MgTa1.3Nb0.7O6 (ceramic, at microwave frequencies) by measurement -> static permittivity 26.2
BaSO4 (barite, along c) by measurement -> static permittivity 7.7
(Bi0.5Na0.5)0.94Ba0.06TiO3 (ceramic, eps33 at constant stress, poled) by measurement -> static permittivity 776
Sr0.46Ba0.54Nb2O6 (along c) by measurement -> static permittivity 380
BaCl2 (powder, at 63 MHz, powder value converted to compact solid, 291 K) by measurement -> static permittivity 11.44
LiGaO2 (mm2, constant stress, along a) by measurement -> static permittivity 7.2
Ba0.3Sr0.2La0.5Mg0.25Ti0.75O3 (ceramic, at microwave frequency) by measurement -> static permittivity 55
KH2PO4 (clamped, along c) by measurement -> static permittivity 21.8
I2 (at 50 kHz to 50 MHz, along a) by measurement -> static permittivity 6
ZnTe (at 10 kHz, 298 K) by measurement -> static permittivity 10.1
Be3Al2Si6O18 (beryl, at radio frequency, along c) by measurement -> static permittivity 6.16
CdS (P63mc, wurtzite, one of two listed values) by measurement -> static permittivity 9.12